Measured properties

compound	diffusion coefficient (measured) [cm²/s]
Ag0.3912Mg0.6088 (polycrystal, for Ag, 773.5 K)	4.37e-09
MgO (ceramic, lattice diffusion, doped 5.30 cation% Fe, pO2 ~1e5 Pa, for Mg, 1623 K)	1.5e-11